[measured] CrF4 (amorphous): density = 2.9 g/cm³
[measured] Tl (relative density): density = 12 g/cm³
[measured] BN (vapour-deposited, anisotropic): density = 2.2 g/cm³
[measured] Fe3O4 (given as specific gravity): density = 5.2 g/cm³
[measured] AlPO4(H2O)2 (variscite, natural mineral, specific gravity): density = 2.5 g/cm³
[measured] K2ZrSi3O9 (wadeite, natural mineral, minor Ti and Na): density = 3.1 g/cm³
[measured] HfBr4: density = 4.9 g/cm³
[measured] Ni6Al2(CO3)(OH)16(H2O)4 (takovite, from X-ray cell): density = 2.8 g/cm³
[measured] Ca2Al2SiO7 (tetragonal, 298 K): density = 3 g/cm³
[measured] Fe3O4 (Fd-3m, magnetite, specific gravity of mineral): density = 5.2 g/cm³
[measured] Cs (288 K): density = 1.9 g/cm³
[measured] Mg8.42Fe0.56(SiO4)4F1.04(OH)0.93 (P21/c, clinohumite, from X-ray cell): density = 3.3 g/cm³
[measured] Fe4Ni4CoS8 (pentlandite): density = 4.8 g/cm³
[measured] FeSe2 (Pnnm, marcasite): density = 7.1 g/cm³
[measured] CaB3O3(OH)5(H2O)4 (P21/c, inyoite, measured specific gravity): density = 1.9 g/cm³
[measured] Cu (initial density of shock-wave samples): density = 8.9 g/cm³
[measured] Al3Fe (C2/m, monoclinic): density = 3.9 g/cm³
[measured] As (metallic form): density = 5.7 g/cm³
[measured] H6TeO6 (288 to 298 K): density = 3 g/cm³
[measured] K2AlF5 (Pbcn, K2AlF5-3, orthorhombic Pbcn, X-ray density, 293 K): density = 3 g/cm³
[measured] Cu2.67Ba6Bi0.35Sn4S16 (cubic, calculated from X-ray cell): density = 4.4 g/cm³
[measured] Mg(OH)2: density = 2.4 g/cm³
[measured] NiAl: density = 6 g/cm³
[measured] BeB6 (tetragonal, theoretical density): density = 2.4 g/cm³
[measured] K2SeO4 (Pnma, X-ray density): density = 3.1 g/cm³
[measured] O2 (solid, solid at melting point): density = 1.4 g/cm³
[measured] HgTe (coloradoite): density = 8 g/cm³
[measured] Se (metallic selenium, 293 K): density = 4.8 g/cm³
[measured] Fe2O3(SO3)4(H2O)9 (powder): density = 2.2 g/cm³
[measured] Pb2Cl2CO3 (phosgenite): density = 6.2 g/cm³
[measured] LiBr (theoretical density): density = 3.5 g/cm³
[measured] ZnCr2O4 (298 K): density = 5.3 g/cm³